| composition | Curie-Weiss temperature [K], measured |
|---|---|
| FeSO4 (Cmcm, orthorhombic) | -30.5 |
| Eu (fit over 140-300 K) | 108 |
| ZnFeF5(H2O)2 (powder, Curie-Weiss fit 200-300 K) | -182 |
| Fe0.3965Co0.6035Cl2 (in the basal plane) | 15.41 |
| Cu0.9997Mn0.0003 | 0 |
| CrBr3 | 41 |
| La13Cu9V4O38.5 (P63/m, fit below 20 K) | -8 |
| TmCo2Ge2 (I4/mmm) | -0.8 |
| Pb0.967Gd0.033Te (Fm-3m, NaCl structure, n-type, Curie-Weiss fit over 20-200 K) | -1.7 |
| NpRh3 (Pm-3m, AuCu3 type, Curie-Weiss fit above 125 K) | -483 |
| NH4FePO4(H2O) (Pmn21) | -65 |
| GdMn2 | 45 |
| LaI2.42 (powder, Curie-Weiss fit 77-295 K, no ordering down to 1.2 K, 77 to 295 K) | -151 |
| Dy (P63/mmc, hcp, along c) | 121 |
| Co(NH4)2(SO4)2(H2O)6 (K2 magnetic axis, Curie-Weiss law down to 0.2 K, along K2) | -0.017 |
| PuP (Fm-3m, NaCl type) | 130 |
| MnF3 (C2/c, monoclinic) | 8 |
| Ba2YMoO6 (Fm-3m, double perovskite) | -219 |
| Pr0.9Ir4Sb10.2Sn1.8 (Im-3, filled skutterudite) | -5.4 |
| UBe13 (Fm-3c, polycrystal, NaZn13 type, Curie-Weiss fit below 200 K) | -110 |
| NiSiF6(H2O)6 (along c) | 0.165 |
| Ti5O9 (Curie-Weiss fit with temperature-independent term, above the transition up to 500 K) | 46.86 |
| Ba3NbFe3Si2O14 (P321) | -180 |
| AlFeF5(H2O)2 (powder, Curie-Weiss fit 3-300 K) | -7.8 |